Q: What Curie-Weiss temperature has been measured for MnUO4?
A: -8 K.

Q: What Curie-Weiss temperature has been measured for GdCoSi2 (Cmcm, CeNiSi2 type)?
A: -8 K.

Q: What Curie-Weiss temperature has been measured for MnO (rock-salt)?
A: -610 K.

Task: give the experimental result for DyCoSi2 (Cmcm, CeNiSi2 type).
Answer: Curie-Weiss temperature -8 K